- LiIO3 (at 633 nm, hexagonal, r13, clamped): Pockels coefficient (experimental) 4.1 pm/V
- LiNbO3 (point group 3m, r13, unclamped): Pockels coefficient (experimental) 10 pm/V
- KH2PO4 (at 633 nm, r41 = r52, 1 MHz to 1 THz): Pockels coefficient (experimental) 8.6 pm/V
- KH2PO4 (r41): Pockels coefficient (experimental) 8 pm/V
- GaP (at 3390 nm, cubic -43m, r41): Pockels coefficient (experimental) -0.97 pm/V
- LiNbO3 (at 632.8 nm, r33, unclamped, congruent, 298 K): Pockels coefficient (experimental) 31.5 pm/V
- AgGaS2 (r63, unclamped): Pockels coefficient (experimental) 3 pm/V
- GaAs (F-43m, at 1500 nm, zincblende, r41, unclamped, high-resistivity Cr-doped): Pockels coefficient (experimental) -1.36 pm/V
- LiNbO3 (at 633 nm, r22 (r222), unclamped, about 10 kHz): Pockels coefficient (experimental) 6.8 pm/V
- K0.455Na0.455Li0.09Nb0.91Bi0.09O3 (ceramic, effective linear coefficient r_c, poled, hot-pressed, 298 K): Pockels coefficient (experimental) 198 pm/V
- ZnTe (at 633 nm, r41, unclamped): Pockels coefficient (experimental) 4.04 pm/V
- Ag3AsS3 (R3c, at 633 nm, proustite, r22, unclamped): Pockels coefficient (experimental) 1.05 pm/V